Laboratory data

composition & method & unit cell \\
\hline
LaFeO3 (ceramic, perovskite, second phase in sintered Co-La ferrite) & experiment & a = 5.55 Å, b = 5.55 Å, c = 7.84 Å \\
FeF3 (R-3c, VF3 type) & experiment & a = 5.2 Å, c = 13.33 Å \\
Cu2MnGeSe4 (wurtz-stannite, 300 K) & experiment & a = 7.98 Å, b = 6.87 Å, c = 6.56 Å \\
TiAl3 (I4/mmm, D0_22) & experiment & a = 3.85 Å \\
Pb3Sb2S6 (orthorhombic) & experiment & b = 23.98 Å \\
Ta2Sn2O7 (Fd-3m, pyrochlore) & experiment & a = 10.48 Å \\
Er5Si3 (P63/mcm, Mn5Si3 type) & experiment & a = 8.29 Å \\
PrVO3 (GdFeO3 type) & experiment & a = 5.48 Å \\
CuLa3SnS7 (hexagonal) & experiment & a = 10.32 Å \\
HgBa2CuO4 (tetragonal Hg-1201) & experiment & a = 3.87 Å, c = 9.51 Å \\
Pb0.99La0.01(Zr0.91Ti0.09)O3 (R3c, ceramic, rhombohedral ferroelectric R3c, 250 K) & experiment & a = 5.84 Å, c = 14.41 Å \\
MgCNi3 (Pm-3m, cubic antiperovskite) & experiment & a = 3.81 Å \\
Fe3Si4O10(OH)2 (minnesotaite) & experiment & b = 9.42 Å \\
Na8Eu2(Si2Te6)2 & experiment & b = 13.22 Å \\
Pa (tetragonal, 298 K) & experiment & a = 3.94 Å, c = 3.24 Å \\
Ta3B2 (tetragonal) & experiment & c = 3.29 Å \\
SnCl4 (SnBr4 type, monoclinic, 234 K) & experiment & a = 9.85 Å, b = 6.75 Å, c = 9.98 Å \\
EuHg3 (P63/mmc, Ni3Sn type) & experiment & a = 6.79 Å, c = 5.07 Å \\
C8OsF6 (stage I graphite intercalation compound, primitive hexagonal) & experiment & a = 4.92 Å, c = 8.1 Å \\
VC0.664O0.197 (formula from chemical analysis) & experiment & a = 4.14 Å \\
TlPbBiTe3 (cubic) & experiment & a = 6.49 Å \\
YCo2 (Fd-3m, C15) & experiment & a = 7.22 Å \\
Fe17Lu2 (P63/mmc, Th2Ni17 type) & experiment & a = 8.37 Å, c = 8.26 Å \\
Er0.7La0.3Ba2Cu3O7 (powder, orthorhombic, oxygen content not determined, O7 nominal, 298 K) & experiment & a = 3.83 Å, b = 3.89 Å, c = 11.68 Å \\
Pb11Sb13S32 (disulfodadsonite) & experiment & a = 4.12 Å \\
(SnS)1.15TaS2 (orthorhombic misfit layer, SnS sublattice of misfit compound) & experiment & c = 11.88 Å \\
B4C (R-3m, powder, 293 K) & experiment & c = 12.05 Å \\
KTa2O5F (tetragonal bronze) & experiment & a = 12.57 Å, c = 3.96 Å \\
VP (hP4) & experiment & a = 3.18 Å \\
Sc(HSeO3)3 (monoclinic) & experiment & a = 11.13 Å, b = 9.51 Å, c = 7.6 Å \\
Ni2P (P-62m, Fe2P type, 915 degrees noted beside entry) & experiment & a = 5.86 Å, c = 3.38 Å \\
Cu2SnTe3 (cubic) & experiment & a = 6.05 Å \\